Values from experiment

- Ti0.754Zr0.134Cr0.112N (film, arc-deposited coating under residual compressive stress, 298 K): microindentation hardness (measured) 37 GPa
- LaB6 (298 K): microindentation hardness (measured) 20 GPa